Reported measurements

InSb (crystalline phase, absorption edge, optical absorption) by measurement -> optical gap 0.2 eV
SiO2 (amorphous) by measurement -> optical gap 8.2 eV
Cu2O (film, electrodeposited, Tauc plot) by measurement -> optical gap 2.5 eV
GeSe (indirect, E parallel to a, along a, 300 K) by measurement -> optical gap 1.1 eV
InAs (bulk material) by measurement -> optical gap 0.4 eV
ZnO (P63mc, film, wurtzite, direct, 2 at.% H, sputtered at 275 C, optical absorption) by measurement -> optical gap 3.3 eV
ZnO (film, Al-doped, sputtered 20 min, Tauc plot) by measurement -> optical gap 3.2 eV
Si0.293Ge0.707 (amorphous, film, hydrogenated (a-SiGe:H), Tauc gap, Ge fraction from XPS, Tauc plot) by measurement -> optical gap 1.4 eV
BaTiO3 (film, polycrystalline sputtered, 8 nm grain size) by measurement -> optical gap 3.7 eV
CuSbS2 (film, direct, chemical bath deposited, annealed at 400 C) by measurement -> optical gap 1.5 eV
SnO2 (P42/mnm, film, 1.3e+19 carriers per cm³, rutile, undoped, sputtered at 200 C, optical transmission) by measurement -> optical gap 4.0 eV
ZnO (film, Ga-doped, conducting, sputtered at 250 °C) by measurement -> optical gap 3.7 eV
NiO (film, passive film) by measurement -> optical gap 3.4 eV
BaSr2TeO6 (powder, doped with Dy3+, x = 0.10, diffuse reflectance Tauc plot) by measurement -> optical gap 5.1 eV
LiCuS (film, assuming indirect transition, sputtered film, optical transmission and reflection) by measurement -> optical gap 2.0 eV
ZnO (bulk absorption) by measurement -> optical gap 3.3 eV
MgO (Fm-3m, rocksalt, bulk) by measurement -> optical gap 7.6 eV
CsZnYbS3 ((010) face, orthorhombic) by measurement -> optical gap 2.6 eV
Ga0.935Sb0.065N (P63mc, film, wurtzite, direct, sputtered at 100 C, UV-Vis Tauc plot, 298 K) by measurement -> optical gap 3.0 eV
In1.9Co0.1O3 (film, direct, 5 at% Co target, grown on quartz at 400 C in 1e-2 mbar O2, Tauc plot) by measurement -> optical gap 3.5 eV
CrPS4 (few-layer flake, absorption edge from linear fit, differential reflectance) by measurement -> optical gap 2.0 eV
TiO2 (I41/amd, film, anatase, strained epitaxial film, indirect allowed Tauc plot, ellipsometry) by measurement -> optical gap 3.5 eV
Sb2S0.7Se2.3 (film, 190 nm evaporated film) by measurement -> optical gap 1.3 eV
WS2 (monolayer, direct gap) by measurement -> optical gap 2.1 eV
LiNbO3 (approximate one-photon absorption edge) by measurement -> optical gap 3.5 eV
Be0.07Mg0.21Zn0.72O (P63mc, film, wurtzite) by measurement -> optical gap 4.0 eV
GeSe9 (amorphous, approximate) by measurement -> optical gap 2.0 eV
C (Fd-3m, diamond, type II, onset of absorption edge, optical absorption, 80 K) by measurement -> optical gap 5.4 eV
TiO2 (P42/mnm, powder, rutile, heat-treated at 900 C, 41 nm crystallites, diffuse reflectance) by measurement -> optical gap 3.0 eV
GaN (extraordinary ray, along c, 300 K) by measurement -> optical gap 3.5 eV
ZnSe (298 K) by measurement -> optical gap 2.7 eV
LiNbO3 (film, direct transition, polycrystalline film grown in Ar(90%)+O2(10%), optical absorption) by measurement -> optical gap 4.0 eV